Laboratory data

[experimental] Al6Si2O13 (ceramic, mullite, whisker-free matrix): Young's modulus = 210 GPa
[experimental] TaC0.994 (Fm-3m, polycrystal, B1, 298 K): Young's modulus = 537 GPa
[experimental] UN (Fm-3m, polycrystal, NaCl type, adiabatic, porosity fit at zero porosity, 298 K): Young's modulus = 260.4 GPa
[experimental] Ti4AlN3 (polycrystal, less than 1 vol% TiN): Young's modulus = 310 GPa
[experimental] Bi: Young's modulus = 34.1 GPa
[experimental] Al2O3 (R-3c, ceramic, α (corundum), flexural modulus, 99% Al2O3 ceramic, 1273 K): Young's modulus = 240 GPa
[experimental] Ge (derived from single-crystal elastic constants, along [100]): Young's modulus = 103.7 GPa
[experimental] MgAl2O4 (ceramic, spinel, 1473 K): Young's modulus = 172 GPa
[experimental] SiC (ceramic, sintered): Young's modulus = 470 GPa
[experimental] SiO2 (amorphous, film, wet thermal oxide, 1 um film on Si, nanoindentation, 298 K): Young's modulus = 74 GPa
[experimental] TaBe12 (polycrystal, pressed, 96.0% dense, 1643 K): Young's modulus = 89.73 GPa
[experimental] BeO: Young's modulus = 394 GPa